Experimental results

| compound | Debye temperature [K], lab-measured |
|---|---|
| MgFeAlO4 (spinel) | 500 |
| LiF (limit at 0 K, calorimetric) | 736 |
| Dy (α, calorimetric) | 183 |
| As2O3 (from heat capacity near T = half theta, calorimetric) | 140 |
| FeS2 (low-temperature limit, calorimetric) | 637 |
| V (Im-3m, bcc, purity above 99.98%, calorimetric) | 380 |
| C (Fd-3m, diamond, approximate, rounded value) | 2000 |
| Bi (low-temperature limit, calorimetric) | 118 |
| Na (Im-3m, bcc) | 150 |
| Pd (low-temperature limit, calorimetric) | 271 |
| AgBr (from heat capacity at T near half theta, calorimetric) | 140 |
| Ba8Rh1.2Ge42.7 (diffraction) | 245 |